Values from experiment

composition & method & unit cell \\
\hline
Be (P63/mmc, hcp, 293 K) & experiment & a = 2.286 Å, c = 3.584 Å \\
NaCa2Mg5AlSi7O22F2 (fluor-edenite, 298 K) & experiment & a = 9.847 Å, b = 18 Å, c = 5.282 Å \\
BaCuY2O5 (orthorhombic) & experiment & a = 7.132 Å, b = 12.18 Å, c = 5.659 Å \\
Ca4Ce8(CO3)12F8 (B4S4) & experiment & a = 7.15 Å, c = 169.56 Å \\